Measurements on NiTe2 (P-3m1, at 580 nm, melonite, R1 of bireflectance pair, polished section) yield a reflectance of 62 %.

Measurements on FeAs2 (at 700 nm, löllingite, minimum) yield a reflectance of 49 %.

By experiment, one obtains for Fe3O4 (magnetite, reflected-light microscopy, crystals in fly ash) a reflectance of 20 %.

Measurements on CuAu (P4/mmm, at 644 nm, tetraauricupride) yield a reflectance of 84.9 %.